Zn (hexagonal, in the basal plane, 273 K) by measurement -> resistivity 5.4 μΩ cm
Ag (923 K) by measurement -> resistivity 5.5 μΩ cm
Ga (orthorhombic, along a, 302.85 K) by measurement -> resistivity 17 μΩ cm
Cd (ideal, residual resistivity subtracted, 250 K) by measurement -> resistivity 6.2 μΩ cm
NbGe2 (P6222, CrSi2 type, 298 K) by measurement -> resistivity 67 μΩ cm
V (293 K) by measurement -> resistivity 18 μΩ cm
Os (273 K) by measurement -> resistivity 8.1 μΩ cm
Au (Fm-3m, fcc, 273 K) by measurement -> resistivity 2 μΩ cm
Cu0.946Ni0.054 (alloy, composition converted from wt%, 100 K) by measurement -> resistivity 6.2 μΩ cm
Fe (373 K) by measurement -> resistivity 15 μΩ cm
Ru (P63/mmc, hcp, along c, 300 K) by measurement -> resistivity 5.9 μΩ cm
Fe (polycrystal, electrolytic iron powder, about 99% pure, cold-rolled strip annealed at 700 C) by measurement -> resistivity 11 μΩ cm
Mo (1000 K) by measurement -> resistivity 24 μΩ cm
Co (P63/mmc, hcp, in the basal plane, 298 K) by measurement -> resistivity 5.5 μΩ cm
Ni (298 K) by measurement -> resistivity 7.1 μΩ cm
Zn (180 K) by measurement -> resistivity 3.6 μΩ cm
Ru (P63/mmc, hcp, 273 K) by measurement -> resistivity 7.6 μΩ cm
YBa2Cu3O7 (film, sputtered film, mainly c-axis oriented, oxygen content not measured, 300 K) by measurement -> resistivity 350 μΩ cm
Cs (solid at melting point, 301.6 K) by measurement -> resistivity 21 μΩ cm
Cu (Fm-3m, fcc, commercial purity (Cu-ETP, -FRHC, -OF), 298 K) by measurement -> resistivity 1.7 μΩ cm
Be (P63/mmc, hcp, 293 K) by measurement -> resistivity 4.3 μΩ cm
Ni0.80Co0.20 (77 K) by measurement -> resistivity 3.9 μΩ cm
Bi (electrical conductivity, 273 K) by measurement -> resistivity 100 μΩ cm
Ba (293 K) by measurement -> resistivity 33 μΩ cm
Zn (hexagonal, 298 K) by measurement -> resistivity 6 μΩ cm
Sr2FeMoO6 (double perovskite, approximate) by measurement -> resistivity 400 μΩ cm
Np (polycrystal, residual resistivity subtracted, 150 K) by measurement -> resistivity 87 μΩ cm
Cu (low-frequency conductivity) by measurement -> resistivity 1.7 μΩ cm
W0.752Re0.248 by measurement -> resistivity 27 μΩ cm
Ni0.776Fe0.224 (quenched, nominal 78.5 wt% Ni) by measurement -> resistivity 16 μΩ cm
Cu (99.995% pure, 300 K) by measurement -> resistivity 1.6 μΩ cm
Pt (99.85% pure, 293.15 K) by measurement -> resistivity 11 μΩ cm